Experimental results

Experiment gives Mn3Zn0.93N (antiperovskite, approximate, first-order transition) a Néel temperature of 185 K.

Experiments find that Ho (onset of spiral order) has a Néel temperature of 132 K.

Experiment gives MnTe2 (Pa-3, pyrite) a Néel temperature of 90.1 K.

Experiment gives Co3(PO4)2 a Néel temperature of 31.5 K.

Experiments find that Co2RuO4 (approximate) has a Néel temperature of 20 K.

Experiments find that Fe3Mn (cubic) has a Néel temperature of 425 K.

Experiments find that DyMnO3 (hexagonal) has a Néel temperature of 57 K.

Experiment gives FeOOH (akaganeite (β)) a Néel temperature of 295 K.

Experiment gives UCu5 (approximate) a Néel temperature of 15 K.

Experiment gives Cr2BeO4 (chrysoberyl type, orthorhombic) a Néel temperature of 28 K.

Experiment gives MnAu2 (nonconical helix below this) a Néel temperature of 363 K.

Experiments find that EuCrO3 has a Néel temperature of 181 K.